Experimental results

Measurements on W2C (film, CVD coating on X155CrVMo12-1 steel with Ni-P interlayer, HK0.025) yield a Knoop hardness of 2105 kgf/mm². By experiment, one obtains for BaF2 (Fm-3m, fluorite) a Knoop hardness of 82 kgf/mm². Measurements on Al2O3 (fused alumina) yield a Knoop hardness of 2100 kgf/mm². Measurements on Al2O3 ((10-14) face) yield a Knoop hardness of 2700 kgf/mm². By experiment, one obtains for MnSe (Fm-3m, (100) face, α, NaCl type, along [0-11]) a Knoop hardness of 43 kgf/mm². By experiment, one obtains for TlCl (500 g load, <100> and <110> directions) a Knoop hardness of 12.8 kgf/mm². Measurements on SiC (ceramic, alpha, 100 g load, sintered) yield a Knoop hardness of 2800 kgf/mm². By experiment, one obtains for AlSb (300 K) a Knoop hardness of 360 kgf/mm². By experiment, one obtains for Ti ((0001) face, α, 100 g load, iodide titanium crystal A) a Knoop hardness of 71.6 kgf/mm². Measurements on SiC (grains in a bonded ceramic) yield a Knoop hardness of 2700 kgf/mm². Measurements on B4C (boron carbide, 100 g load) yield a Knoop hardness of 3491 kgf/mm². By experiment, one obtains for SiC (P63mc, moissanite) a Knoop hardness of 3000 kgf/mm².